Experiment gives AlAs (298 K) a heat capacity of 11 cal/(mol K).

Experiments find that Na2Ti2O5 (298 K) has a heat capacity of 46 cal/(mol K).

Experiment gives SrI2(H2O)2 (mean over temperature range, 275 to 336 K) a heat capacity of 39 cal/(mol K).

Experiments find that KPO3 (298 K) has a heat capacity of 22 cal/(mol K).

Experiments find that Li2C2 has a heat capacity of 17 cal/(mol K).

Experiments find that NbC0.825 (298.15 K) has a heat capacity of 8.4 cal/(mol K).

Experiment gives CaWO4 (292 to 322 K) a heat capacity of 28 cal/(mol K).

Experiment gives Np (orthorhombic) a heat capacity of 7 cal/(mol K).